Measured properties

formula	density (measured) [g/cm³]
TeO2 (Pbca, tellurite)	5.75
Li7VN4 (P-43n, fluorite superstructure)	2.33
CeAl3	4.297
SnBr2I2 (hexagonal, 288 K)	3.631
SiO2 (quartz (hexagonal, high-temperature), form stable above 573 C)	2.53
FeAl2(SO4)4(H2O)22 (halotrichite, specific gravity)	1.9
Ca2Al4Si12O32(H2O)8 (Pc, yugawaralite)	2.2
Ca(NO2)2(H2O)	2.231
TeO2 (Pbca, tellurite, specific gravity of mineral)	5.9
Zr2SnC (211 MAX phase, theoretical density from lattice parameters)	7.16
AmO2	11.68
AgBr (Fm-3m, bromyrite, calculated from X-ray cell)	6.5